| formula | volume thermal expansion coefficient [10⁻⁶/K], measured |
|---|---|
| SrSO4 | 61 |
| Na (80 K) | 114 |
| Ni (573 K) | 46.5 |
| Ag (273 to 373 K) | 58.3 |
| Fe (273 to 373 K) | 36 |
| NaBr (fcc, 300 K) | 135 |
| LiF (powder) | 105 |
| AlCl3 (C2/m, monoclinic, D0_15 type, 293 to 423 K) | 60 |
| MgSiO3 (Pnma, perovskite (GdFeO3 type), 298 to 341 K) | 22 |
| Pb0.4Bi0.6Ti0.4Fe0.6O3 (average below Curie point) | -39.2 |
| AlCl3 (195 to 290 K) | 70 |
| PbTiO3 (powder, tetragonal perovskite, mean up to the Curie temperature, 298 to 763 K) | -19.9 |
| Fe2SiO4 (α, 298 K) | 26 |
| KMnF3 (Pm-3m, cubic perovskite, 298 K) | 51.67 |
| MgAl2O4 (spinel, 293 to 873 K) | 24.9 |
| MgBaF4 (orthorhombic, 293 K) | 52.5 |